Experimental results

| compound | monoclinic angle β [°], measured |
|---|---|
| Ag4Pb12Fe4Sb20S48 (baiamareite, monoclinic) | 90 |
| ScOF (monoclinic, low-temperature phase) | 100 |
| NiP4O11 (P21/n setting) | 101 |
| RhP2 (arsenopyrite, 298 K) | 113 |
| AgPdZr2F11 | 116 |
| Na2Si2O5 (natrosilite) | 104 |
| Cu5Ag11Pb76Sb71As25S224 (hayyanite) | 90 |
| NbCl4 (monoclinic) | 134 |
| RbTaO3 (monoclinic) | 95 |
| Mn4K2P10O30(H2O)18 (P21/a setting) | 105 |
| Ca2MgWO6 | 90 |
| EuI2 (monoclinic) | 98 |
| PbSO3 (scotlandite, monoclinic, alternative cell setting) | 114 |
| FePS3 (FePS3 type) | 107 |
| Mg2NiH4 (low-temperature monoclinic) | 93 |
| FeSbS (gudmundite, 298 K) | 90 |
| CaHf4O9 (powder) | 119 |
| Ni49.4Mn26.2Ga20.7Cu3.7 (polycrystal, 7M martensite, monoclinic, microwire after ordering heat treatment, composition as before treatment, 298 K) | 94 |
| Fe2V4O13 (monoclinic) | 102 |
| Ca2MgAl2(SiO4)(Si2O7)(OH)2(H2O) (pumpellyite) | 98 |
| LaNbO4 (fergusonite) | 94 |
| KAl2(PO4)2(OH)(H2O)2 (tinsleyite, natural crystal containing some Fe and Mn) | 103 |
| S2N2 | 106 |
| Fe5(PO4)4(OH)2(H2O)2 (giniite) | 111 |